Experimental results

Measurements on CaMgSi2O6 (diopside, 298 K) yield an elastic constant C15 of -19 GPa.